In the laboratory, Al3.92Cr0.50Si1.58O9.79 (Pbam, mullite, about 10 wt% Cr2O3, 1273 to 1873 K) shows a volume thermal expansion coefficient of 23 10⁻⁶/K.
In the laboratory, HfMo2O8 (P-31c, powder, trigonal (α), 298 to 973 K) shows a volume thermal expansion coefficient of 43 10⁻⁶/K.
In the laboratory, NaF (Fm-3m, rock salt, 298 K) shows a volume thermal expansion coefficient of 98 10⁻⁶/K.
In the laboratory, FeS2 (Pa-3, pyrite, 300 K) shows a volume thermal expansion coefficient of 26 10⁻⁶/K.
According to lab measurements, S (rhombic, 194 to 291 K) has a volume thermal expansion coefficient of 180 10⁻⁶/K.
In the laboratory, TlCl (Pm-3m, CsCl type (B2), 293 to 423 K) shows a volume thermal expansion coefficient of 168 10⁻⁶/K.
According to lab measurements, CaMg(CO3)2 (R-3, dolomite, 300 K) has a volume thermal expansion coefficient of 23 10⁻⁶/K.
In the laboratory, Mg2SiO4 (α, 298 K) shows a volume thermal expansion coefficient of 26 10⁻⁶/K.
According to lab measurements, LiBr (mean over range printed as 0-79 C) has a volume thermal expansion coefficient of 140 10⁻⁶/K.
In the laboratory, MgAl2O4 (500 K) shows a volume thermal expansion coefficient of 24 10⁻⁶/K.
In the laboratory, K (solid at the melting point) shows a volume thermal expansion coefficient of 250 10⁻⁶/K.
According to lab measurements, K0.7Na0.3AlSi3O8 (I4/m, hollandite-I, zero-pressure value from P-V-T fit, assumed temperature-independent, 300 to 1700 K) has a volume thermal expansion coefficient of 29 10⁻⁶/K.
In the laboratory, Ca2MgSi2O7 (P-421m, akermanite (melilite), mean up to 800 C) shows a volume thermal expansion coefficient of 33 10⁻⁶/K.
According to lab measurements, Mg2SiO4 (forsterite, 300 K) has a volume thermal expansion coefficient of 27 10⁻⁶/K.
According to lab measurements, (NH4)3PO4 (mean over range, 78 to 195 K) has a volume thermal expansion coefficient of 220 10⁻⁶/K.
In the laboratory, Mg1.8Fe0.2SiO4 (Pnma, olivine, 1500 K) shows a volume thermal expansion coefficient of 41 10⁻⁶/K.
According to lab measurements, K2CrO4 (273 to 373 K) has a volume thermal expansion coefficient of 113 10⁻⁶/K.
In the laboratory, SnI4 (78 to 194 K) shows a volume thermal expansion coefficient of 240 10⁻⁶/K.
In the laboratory, Ta (273 to 1073 K) shows a volume thermal expansion coefficient of 20 10⁻⁶/K.
In the laboratory, LiF (Fm-3m, NaCl type, 298 K) shows a volume thermal expansion coefficient of 102 10⁻⁶/K.
In the laboratory, Fe1.6Mg0.4SiO4 (olivine, 673 K) shows a volume thermal expansion coefficient of 32 10⁻⁶/K.
In the laboratory, Mn3Al2(SiO4)3 (garnet, 1073 K) shows a volume thermal expansion coefficient of 34 10⁻⁶/K.
In the laboratory, CaO (Fm-3m, rocksalt (B1), average up to 1000 C) shows a volume thermal expansion coefficient of 34 10⁻⁶/K.
In the laboratory, PbZrO3 (Pm-3m, cubic perovskite, 1000 K) shows a volume thermal expansion coefficient of 32 10⁻⁶/K.
In the laboratory, Y (273 K) shows a volume thermal expansion coefficient of 28 10⁻⁶/K.
In the laboratory, Zn (298 K) shows a volume thermal expansion coefficient of 89 10⁻⁶/K.
In the laboratory, I (283 to 313 K) shows a volume thermal expansion coefficient of 264 10⁻⁶/K.
According to lab measurements, NaCl (300 K) has a volume thermal expansion coefficient of 120 10⁻⁶/K.
In the laboratory, MgCl2 (293 to 423 K) shows a volume thermal expansion coefficient of 74 10⁻⁶/K.
In the laboratory, PbTi0.95Fe0.05O3 (tetragonal, 298 to 748 K) shows a volume thermal expansion coefficient of -15 10⁻⁶/K.
According to lab measurements, Fe3Al2Si3O12 (garnet) has a volume thermal expansion coefficient of 24 10⁻⁶/K.
According to lab measurements, Mg2Al4Si5O18 (cordierite (hexagonal), 298 to 873 K) has a volume thermal expansion coefficient of 2.6 10⁻⁶/K.